When AsS (realgar) is measured, the monoclinic angle β is 106.6 °.
When Al3Cu4 (ζ2 (monoclinic)) is measured, the monoclinic angle β is 90.63 °.
Researchers measured AlNH4HP3O10 and found that its monoclinic angle β is 119.27 °.
Researchers measured UO3 (β, monoclinic) and found that its monoclinic angle β is 99.03 °.
When Fe2(CO3)(OH)2 (powder, chukanovite) is measured, the monoclinic angle β is 97.6 °.
Researchers measured CuLu3.33Pb1.5S7 (monoclinic) and found that its monoclinic angle β is 104.79 °.
Researchers measured LiCaGaN2 (monoclinic, 173 K) and found that its monoclinic angle β is 90.037 °.
When MoAs2 (NbAs2 type, monoclinic) is measured, the monoclinic angle β is 119.37 °.
When Na2Ca4Al10Si26O72(H2O)28 (stilbite) is measured, the monoclinic angle β is 128 °.
When RbAsSe3(H2O)0.5 is measured, the monoclinic angle β is 118.68 °.
When Sb2(SO4)3 is measured, the monoclinic angle β is 126.5 °.
When CaZr4O9 (ϕ1) is measured, the monoclinic angle β is 119.5 °.
Researchers measured Ca2B5O9Cl(H2O) (hilgardite-4M) and found that its monoclinic angle β is 90.06 °.
When C2.3F (stage 1 graphite intercalation compound, monoclinic, graphite matrix subcell, b perpendicular to graphite planes, 298 K) is measured, the monoclinic angle β is 119 °.
Researchers measured Mn4Mg(AsO4)2(OH)4(H2O)4 (akrochordite) and found that its monoclinic angle β is 99.8 °.
Researchers measured ZrTe3 (ZrSe3 type) and found that its monoclinic angle β is 97.82 °.
When TiO2 (powder, TiO2-B, nanowires 50-200 nm wide) is measured, the monoclinic angle β is 107.06 °.
When LiAlCl4 is measured, the monoclinic angle β is 93.32 °.
Researchers measured K1.25Pb3.5Bi7.25Se15 and found that its monoclinic angle β is 98.85 °.
When CaAl4Si2O10(OH)2 (margarite, 2M mica, monoclinic) is measured, the monoclinic angle β is 95 °.
Researchers measured NdP3O9(H2O)5 and found that its monoclinic angle β is 105.83 °.
Researchers measured Rh4Si5 (Rh4Si5 type) and found that its monoclinic angle β is 100.18 °.
When Fe3(PO4)2(H2O)4 (ludlamite) is measured, the monoclinic angle β is 100.6 °.
Researchers measured SrMn3P4O14 (powder, 4 K) and found that its monoclinic angle β is 111.7 °.
When FePS3 (FePS3 type) is measured, the monoclinic angle β is 107.17 °.
When K2Co3(P2O7)2(H2O)2 (P21/a setting) is measured, the monoclinic angle β is 99.31 °.
Researchers measured Li4SiO4 (monoclinic) and found that its monoclinic angle β is 90.5 °.
Researchers measured Mg3(AsO4)2(H2O)8 (hoernesite) and found that its monoclinic angle β is 104.9 °.
Researchers measured CaCrF5 and found that its monoclinic angle β is 115.9 °.
Researchers measured Gd2O3 (monoclinic B-type) and found that its monoclinic angle β is 100 °.
Researchers measured Na5B2P3O13 (monoclinic) and found that its monoclinic angle β is 115.17 °.
Researchers measured Tm2Si2O7 (powder, type C (monoclinic)) and found that its monoclinic angle β is 101.75 °.